## Co0.399Ni0.601 (polycrystal, 60 wt% Ni)
Experimental results
saturation magnetostriction: 5 10⁻⁶